Reported measurements

GaAs (218 to 373 K) by measurement -> linear thermal expansion coefficient 5.7 10⁻⁶/K
K (250 K) by measurement -> linear thermal expansion coefficient 77 10⁻⁶/K
Be (along c, 600 K) by measurement -> linear thermal expansion coefficient 14 10⁻⁶/K
Y2Fe14B (paramagnetic, above Curie temperature, along a) by measurement -> linear thermal expansion coefficient 12.6 10⁻⁶/K
NaCl (12 K) by measurement -> linear thermal expansion coefficient 0.11 10⁻⁶/K
MgMnSiO4 (olivine, along b, 293 to 1273 K) by measurement -> linear thermal expansion coefficient 11.8 10⁻⁶/K
KH2PO4 (along [001], 298 K) by measurement -> linear thermal expansion coefficient 44.4 10⁻⁶/K
Ni (linear term at 0 C of quadratic fit to measured length, 273 K) by measurement -> linear thermal expansion coefficient 12.36 10⁻⁶/K
TiC (cubic face-centered, 293 to 2073 K) by measurement -> linear thermal expansion coefficient 8.5 10⁻⁶/K
Re (P63/mmc, hcp, 293 to 1273 K) by measurement -> linear thermal expansion coefficient 6.8 10⁻⁶/K
Zr0.869Ti0.126Hf0.005 (polycrystal, cast alloy, 572 K) by measurement -> linear thermal expansion coefficient 6.79 10⁻⁶/K
Zr (P63/mmc, hcp, along c, 293 K) by measurement -> linear thermal expansion coefficient 6.5 10⁻⁶/K
Sr2TiO4 (K2NiF4 type, along a, 298 to 1273 K) by measurement -> linear thermal expansion coefficient 12.25 10⁻⁶/K
MoSi2 (tetragonal) by measurement -> linear thermal expansion coefficient 8.3 10⁻⁶/K
SiC (ceramic, α) by measurement -> linear thermal expansion coefficient 4.5 10⁻⁶/K
MgCr2O4 (298 to 773 K) by measurement -> linear thermal expansion coefficient 7.16 10⁻⁶/K